Experimental results

TiVO3(OH) (P21/c, at 470 nm, tivanite) | measured | reflectance 16.8 %
PbHgCu3BiSe5 (at 640 nm, petrovicite, R2, polished section) | measured | reflectance 45.8 %
Cu (at 1000 nm) | measured | reflectance 99 %
SiC ((0001) face, at 620 nm, in the basal plane) | measured | reflectance 20 %
Au (at 450 nm, 843 K) | measured | reflectance 39 %
InAs (at 206.6 nm) | measured | reflectance 45 %
Pt (Fm-3m, at 589 nm, ccp) | measured | reflectance 70 %
Ge (at 500 nm, typical value, 298 K) | measured | reflectance 49 %
Pb5Sn3Sb2S14 (P-1, at 640 nm, franckeite, R1, lower of two polarisations) | measured | reflectance 33.9 %
Bi4Se2S (R-3m, at 400 nm, laitakarite, R2, higher of two polarised values) | measured | reflectance 53.6 %
InAs (at 508.1 nm) | measured | reflectance 44 %
Cu2FeSnS4 (at 600 nm, stannite, maximum) | measured | reflectance 29 %